- SiC (hexagonal): linear thermal expansion coefficient (experimental) 4.2 10⁻⁶/K
- Si3N4 (γ, 1000 K): linear thermal expansion coefficient (experimental) 6.5 10⁻⁶/K
- Mo: linear thermal expansion coefficient (experimental) 5.04 10⁻⁶/K
- Re (2000 K): linear thermal expansion coefficient (experimental) 8.8 10⁻⁶/K
- ZnS (F-43m, zincblende, 300 K): linear thermal expansion coefficient (experimental) 6.2 10⁻⁶/K
- Al23O27N5 (ceramic, γ-AlON, spinel): linear thermal expansion coefficient (experimental) 5.8 10⁻⁶/K
- NaCl (fcc, 200 K): linear thermal expansion coefficient (experimental) 35.3 10⁻⁶/K
- La2Ce2O7 (Fm-3m, fluorite-type, 573 to 1473 K): linear thermal expansion coefficient (experimental) 12.3 10⁻⁶/K
- LuBO3 (pseudovaterite, along a): linear thermal expansion coefficient (experimental) 9 10⁻⁶/K
- Pb (400 K): linear thermal expansion coefficient (experimental) 30.6 10⁻⁶/K
- Sn (Fd-3m, gray tin, 110 to 291 K): linear thermal expansion coefficient (experimental) 5.3 10⁻⁶/K
- Se (trigonal (grey), in the basal plane, 293 to 486 K): linear thermal expansion coefficient (experimental) 75 10⁻⁶/K